Experimental results

- ZnSe (77 K): band gap (lab-measured) 2.8 eV
- GaAs0.6P0.4 (direct, approximate value): band gap (lab-measured) 1.9 eV
- CuInSe2 (film, direct, absorption, 300 K): band gap (lab-measured) 0.97 eV
- EuSe: band gap (lab-measured) 1.85 eV
- CdGeP2: band gap (lab-measured) 1.72 eV
- Bi2S3 (direct, 77 K): band gap (lab-measured) 1.45 eV
- ZnO (P63mc, wurtzite, direct, approximate, 300 K): band gap (lab-measured) 3.3 eV
- ZnCaOS (hexagonal): band gap (lab-measured) 3.7 eV
- B2O3: band gap (lab-measured) 9.0 eV
- In0.52Al0.096Ga0.384As (film, band-edge PL peak energy, epilayer on InP, photoluminescence, 10 K): band gap (lab-measured) 0.98 eV
- SnO2 (P42/mnm, rutile): band gap (lab-measured) 3.6 eV
- PbF2 (300 K): band gap (lab-measured) 5.8 eV
- ZnS (F-43m, zincblende, direct, 300 K): band gap (lab-measured) 3.54 eV
- ZnSiP2 (I-42d, chalcopyrite, pseudodirect): band gap (lab-measured) 2.07 eV
- Ne (Fm-3m, fcc): band gap (lab-measured) 21.7 eV
- P (Cmce, black phosphorus, bulk): band gap (lab-measured) 0.3 eV